Experimental results

compound	unit cell (lab-measured)
Nb0.50Zr0.25Hf0.25 (bcc β solid solution, cold-worked wire, nominal composition)	a = 3.451 Å
IrTe2 (P-3m1, shuangfengite)	a = 3.933 Å, c = 5.39 Å
KAl3(OH)6(SO4)2 (R-3m, alunite)	a = 7.02 Å, c = 17.223 Å
CsNbO3 (monoclinic)	a = 5.148 Å, b = 15.89 Å, c = 9.143 Å
Pu2S3 (I-43d, Th3P4 type, phase range Pu2S3 to Pu3S4)	a = 8.454 Å
Pd5As2 (P6322, hexagonal polytype)	c = 13.7 Å
VO2 (P42/mnm, rutile, high-temperature form)	a = 4.556 Å, c = 2.86 Å
EuF2 (Fm-3m, fluorite, nearest to 1:2 stoichiometry obtained, may contain some trifluoride)	a = 5.84 Å
NaHC2 (tetragonal, face-centred cell)	a = 5.411 Å
MnTe (NiAs type)	a = 4.13 Å
Na2PbO2 (Na2PbO2 type, orthorhombic)	a = 16.83 Å, b = 6.939 Å, c = 5.882 Å
YBa2Cu3O7 (film, 123, c-axis textured film on (100) MgO)	c = 11.69 Å
Ba3ZnNb2O9 (Pm-3m, cubic perovskite, simple perovskite cell with one ABO3 unit)	a = 4.07 Å
Ag1.55Cu0.45S (jalpaite, tetragonal)	a = 8.673 Å, c = 11.756 Å
CuIn0.38Ga0.62Se2 (I-42d, chalcopyrite)	a = 5.67 Å, c = 11.19 Å
Ti (Im-3m, β, bcc, high-temperature phase, stable above 1155 K)	a = 3.307 Å
MgSc2S4 (Fd-3m, spinel)	a = 10.63 Å
GaN (film, nearly relaxed epilayer on Si(111), slight residual strain)	a = 3.188 Å
Cs3TaO4 (face-centered cubic)	a = 9.29 Å
Rb2KMoO3F3 (Fm-3m, cubic, 328 K)	a = 8.945 Å
SrTi0.9Fe0.1O3 (film, perovskite, strained sol-gel polycrystalline film on LaNiO3/Si(100), nominal composition, 298 K)	a = 3.876 Å
Pb8O2Zn(OH)6(S2O3)4(H2O)2 (hydroredmondite, monoclinic)	a = 12.599 Å, b = 9.282 Å, c = 12.977 Å
Si3N4 (P63/m, ceramic, β, sintered with BeO and MgO additions)	a = 7.607 Å, c = 2.911 Å
PdO (tetragonal)	a = 3.043 Å